Values from experiment

compound	density (experimental) [g/cm³]
Np (α, 293 K)	20
Ni (commercial purity, Nickel 200, 298 K)	8.9